Experimental results

composition & method & density [g/cm³] \\
\hline
Cu8SiSe6 (cubic) & experiment & 6.37 \\
Pu (α, simple monoclinic (mP16)) & experiment & 19.86 \\
CaCO3 (Pnma, aragonite) & experiment & 2.944 \\
AsS (realgar) & experiment & 3.477 \\
ZnCO3 (R-3c, smithsonite) & experiment & 4.5 \\
GeO2 (amorphous, vitreous, 298 K) & experiment & 3.637 \\
Cu5Ge0.5S4 (calvertite, cubic, from X-ray cell) & experiment & 5.239 \\
Ca(UO2)2(AsO4)2(H2O)8 (uranospinite) & experiment & 3.45 \\
CdS (P63mc, greenockite) & experiment & 4.9 \\
Ca4Al8Si16O48(H2O)16 (laumontite) & experiment & 2.3 \\
KHF2 & experiment & 2.36 \\
Tl2CO3 & experiment & 7.16 \\
ErFe10Mo2 (I4/mmm, ThMn12 type, theoretical density from lattice constants) & experiment & 8.7798 \\
MnO (manganosite, 298 K) & experiment & 5.365 \\
Pu (β, body-centred monoclinic, X-ray density for Pu atomic weight 244, 423 K) & experiment & 18.28 \\
Ag2S (acanthite, from specific gravity) & experiment & 7.22 \\
B4C (trigonal) & experiment & 2.52 \\
PmCl3 (hexagonal, 298 K) & experiment & 4.23 \\
Tl (P63/mmc, α, hcp) & experiment & 11.84 \\
Au (listed as specific gravity) & experiment & 19.32 \\
In (tetragonal, A6, 293 K) & experiment & 7.34 \\
Rb2SeCl6 (Fm-3m, cubic I1_1) & experiment & 3.07 \\
LiCe3SiS7 (hexagonal, calculated from lattice parameters) & experiment & 4.338 \\
YbF3 (Pnma, orthorhombic YF3 type, X-ray density) & experiment & 8.168 \\